Laboratory data

Task: give the experimental result for LaMo6Se8 (PbMo6S8 type).
Answer: superconducting temperature 11.4 K

Q: What superconducting temperature has been measured for YBa2Cu3O6.63 (approximate, underdoped)?
A: 62 K.

Q: What superconducting temperature has been measured for La1.83Sr0.17CuO4?
A: 35.5 K.

Task: give the experimental result for NpPd5Al2.
Answer: superconducting temperature 5 K

Task: give the experimental result for PtSi (B31).
Answer: superconducting temperature 0.88 K

Task: give the experimental result for (Mo0.4Ru0.6)80P20 (amorphous, metallic glass).
Answer: superconducting temperature 4.68 K

Q: What superconducting temperature has been measured for Tl5Te3 (body-centered tetragonal)?
A: 2.19 K.

Task: give the experimental result for SmO0.9F0.1FeAs.
Answer: superconducting temperature 52 K

Task: give the experimental result for Na0.34K0.01(H2O)1.33CoO2 (fully hydrated, onset, water content about 1.33).
Answer: superconducting temperature 4.5 K

Task: give the experimental result for La1.84Sr0.16CuO4 (approximate, maximum against Sr doping).
Answer: superconducting temperature 40 K

Q: What superconducting temperature has been measured for Sn (pure crystalline metal)?
A: 3.72 K.

Task: give the experimental result for GdBa2Cu3O7.0 (slowly cooled from 800 C).
Answer: superconducting temperature 92 K

Task: give the experimental result for Th.
Answer: superconducting temperature 1.33 K

Task: give the experimental result for La1.92Ba0.08CuO4 (approximate).
Answer: superconducting temperature 28 K

Task: give the experimental result for Nb (film, maximum reported for thin films).
Answer: superconducting temperature 10 K

Task: give the experimental result for Zr0.74Nb0.26C (Fm-3m, NaCl type).
Answer: superconducting temperature 3.6 K